Researchers measured ZnSe (average of several measurements, amorphous and crystalline Ge, with Ge, ZnSe's edge is higher) and found that its size of the conduction band offset is 0.51 eV.
Researchers measured In0.15Ga0.85As (film, pseudomorphic strained InGaAs layer on GaAs substrate, with Al0.15Ga0.85As, Al0.15Ga0.85As's edge is higher) and found that its size of the conduction band offset is 0.3 eV.